[experimental] HgCr2S4 (Fd-3m, spinel, metamagnetic, spiral order in zero field): saturation moment per atom = 0.78 μB
[experimental] Er: saturation moment per atom = 9 μB
[experimental] Zn0.7Fe2.3O4: saturation moment per atom = 0.786 μB
[experimental] Cu0.5Fe0.5Cr2S2.5Se1.5 (Fd-3m, polycrystal, spinel, 0 K): saturation moment per atom = 0.409 μB
[experimental] Li0.5Fe1.5CrO4 (spinel): saturation moment per atom = 0.12 μB
[experimental] UFe4P12 (Im-3, filled skutterudite, in fields above 10 T, 1.3 K): saturation moment per atom = 0.0765 μB
[experimental] Na2CoFeF7 (weberite, 4.2 K): saturation moment per atom = 0.109 μB
[experimental] Pd3Fe (disordered, extrapolated to 0 K and infinite field, 0 K): saturation moment per atom = 0.95 μB
[experimental] MgFe2O4 (spinel, 10% of Mg on tetrahedral sites, 0 K): saturation moment per atom = 0.157 μB
[experimental] FeCo (Pm-3m, ordered CsCl type, atomically ordered, approximate value, 298 K): saturation moment per atom = 2.5 μB
[experimental] La1.2Sr1.8Mn2O7 (low temperature): saturation moment per atom = 0.592 μB
[experimental] Gd3Ni7B2 (P63/mmc, at 7 T, 4.2 K): saturation moment per atom = 1.74 μB
[experimental] GdMn2: saturation moment per atom = 0.933 μB
[experimental] Co2MnAl (film, Heusler, epitaxial film, low temperature): saturation moment per atom = 1.05 μB
[experimental] CuFe2O4 (Fd-3m, inverse spinel, saturation at absolute zero, quenched from 773 K): saturation moment per atom = 0.284 μB
[experimental] Pt0.9949Co0.0051: saturation moment per atom = 0.013 μB